With a band gap of about 1.5 eV, LiInTe2 is a semiconductor.

The conduction band of Li2BaGeSe4 lies about 2.4 eV above its valence band.